Experimental results

compound, source, melting point [°C]
"FeSi (P213, FeSi type)", experimental, 1410
LiNO3 (trigonal), experimental, 261
"CaNdAlO4 (I4/mmm, K2NiF4 type, approximate, from Czochralski growth)", experimental, 1820
TaC, experimental, 3985
"NaAl(SO4)2(H2O)12 (Pa-3, approximate, fuses in its water of crystallization)", experimental, 63
RuSi (high-temperature phase), experimental, 1750
"Mo5Si3 (tetragonal, congruent)", experimental, 2180
YF3, experimental, 1148
K15Na6Al7F42, experimental, 952
Os, experimental, 3049
PbS (congruent), experimental, 1115
Pb2As2O7, experimental, 802
Nb4Ga5 (incongruent), experimental, 1300
"Se (trigonal, 99.999+ % purity)", experimental, 217
Gd(NO3)3(H2O)6, experimental, 91
KCl (sylvine), experimental, 776
BrF2SbF6 (approximate), experimental, 130
"CdSb2Te4 (orthorhombic, incongruent)", experimental, 590
ZrCl4, experimental, 438
"S (β (monoclinic), pure S8-ring solid, not the equilibrium (natural) melting point)", experimental, 119.6
Nb2C (incongruent (peritectic)), experimental, 3080
"Cu2CdSnSe4 (tetragonal, incongruent)", experimental, 795
AlPO4 (approximate value), experimental, 2000
Ga2O3 (β), experimental, 1793